As measured, Zn0.85Cd0.15Se (type I, with Zn0.84Mn0.16Se) is found to have a size of the valence band offset of 30 meV.

Zn0.76Cd0.24Se (with ZnSe) was studied experimentally, and its size of the valence band offset equals 60 meV.

As measured, In0.53Ga0.47As (lattice matched, superlattice of heterojunctions, with InP, In0.53Ga0.47As's edge is higher) is found to have a size of the valence band offset of 346 meV.

In0.52Al0.48As (lattice-matched, type I, approximate, with In0.53Ga0.47As) was studied experimentally, and its size of the valence band offset equals 200 meV.

As measured, GaAs (approximate value, with AlAs, GaAs's edge is higher) is found to have a size of the valence band offset of 550 meV.